Fe (δ bcc, 1663 K) | measured | density 7.356 g/cm³